Laboratory data

Experiment gives NdBa2Cu3O6 (for Nd, along c, 0 K) an ordered moment of 0.76 μB.